Reported measurements

| composition | Curie temperature [K], experimental |
|---|---|
| Mn0.8Zn0.2Fe1.9Ti0.1O4 | 485 |
| Fe80B20 (amorphous, as-quenched ribbon) | 650 |